Cr0.015Pb0.985Te0.75Se0.25 (n-type, 1.5 at.% Cr-doped, approximate value, Hall, 298 K) | experimental | electron mobility 1120 cm²/(V s)